Laboratory data

compound & method & linear thermal expansion coefficient [10⁻⁶/K] \\
\hline
(La0.8Sr0.2)1.05FeO3 (ceramic, perovskite, oxygen-deficient (3-delta), 298 to 1273 K) & experiment & 11.32 \\
Cu (500 K) & experiment & 18.25 \\
KBr (300 K) & experiment & 38.5 \\
Ti (commercially pure, approximate, 293 to 373 K) & experiment & 9 \\
GaPO4 (F-43m, powder, high-cristobalite, above the low-high cristobalite transition) & experiment & 7.17 \\
SiC (3C) & experiment & 4.7 \\
TaC (293 to 2273 K) & experiment & 7.94 \\
Sb (rhombohedral, along c, 313 K) & experiment & 16.92 \\